Experimental results

ZrO2 (P42/nmc, tetragonal, calculated from lattice parameters) by measurement -> density 6.1 g/cm³
CdTe (298 K) by measurement -> density 5.9 g/cm³
La0.9Ca0.1MnO3 (powder, orthorhombic perovskite) by measurement -> density 6.57 g/cm³
P4S10 (triclinic, 290 K) by measurement -> density 2.09 g/cm³
La2Ga0.33SbS5 (tetragonal) by measurement -> density 5.104 g/cm³
AlB12 (α) by measurement -> density 2.557 g/cm³
Cr23C6 (Fm-3m, Cr23C6 type) by measurement -> density 6.98 g/cm³
P (white, 298 K) by measurement -> density 1.823 g/cm³
Na0.44Ca0.56Al1.56Si2.44O8 (plagioclase) by measurement -> density 2.69 g/cm³
CdCl2 (298 K) by measurement -> density 4.05 g/cm³
Ni6Se5 (Pca21, orthorhombic, X-ray density, quenched from 420 C) by measurement -> density 7.16 g/cm³
Eu2O2S (hexagonal) by measurement -> density 7.04 g/cm³